B4LuRu4 is a metal, with no band gap.

The band gap of Cr2B5 is 0 eV, as it is metallic.

Mg10Ir19B16 has no band gap: it is a metal.

What is the band gap of BTa2? It has none, as it is a metal.